LaRu4As12 is a metal (Eg = 0 eV).

ZrRuAs is a metal (Eg = 0 eV).